CuNb2O6
Forbidden gap: 1.9 eV

Y2Ti2O5S2
Forbidden gap: 1.9 eV